Laboratory data

Experiments find that LiTaO3 (at 600 nm) has a refractive index of 2.2.

Experiment gives Se (at 3390 nm, γ, hexagonal, along c, 296 K) a refractive index of 3.5.

Experiments find that CaFe(SiO3)2 (at 589 nm, hedenbergite, mean refractive index) has a refractive index of 1.7.

Experiments find that TiO2 (film, at 1500 nm, indicative, varies with preparation) has a refractive index of 2.2.

Experiment gives CaVO(Si4O10)(H2O)4 (at 589 nm, pentagonite, greatest principal value) a refractive index of 1.5.

Experiments find that CaCO3 (P63/mmc, at 589 nm, vaterite, in the basal plane) has a refractive index of 1.6.

Experiments find that LiNaSO4 (in the basal plane) has a refractive index of 1.5.

Experiment gives CaB6O10(H2O)4 (P21/c, at 589 nm, nobleite, least principal value) a refractive index of 1.5.

Experiment gives RbH2AsO4 (at 589 nm, in the basal plane) a refractive index of 1.6.

Experiment gives LiKSi2O5 (at 589 nm, middle principal value) a refractive index of 1.5.

Experiments find that C (Fd-3m, at 589 nm, diamond) has a refractive index of 2.4.

Experiment gives C (Fd-3m, at 10000 nm, diamond, type IIa) a refractive index of 2.4.

Experiment gives Al2SiO5 (sillimanite, mean over the principal directions) a refractive index of 1.7.

Experiments find that MgAl2O4 (at 589 nm, cubic) has a refractive index of 1.7.

Experiment gives CaMoO4 (I41/a, at 667 nm, powellite, artificial, in the basal plane) a refractive index of 2.

Experiment gives NaBr (at 589 nm, B1) a refractive index of 1.6.